PbTe (Fm-3m, NaCl type) was studied experimentally, and its electron mobility equals 1400 cm²/(V s).